Si (donor, interstitial, ion-implanted, annealed 670 C, for K) | measured | defect level below the conduction band 0.1 eV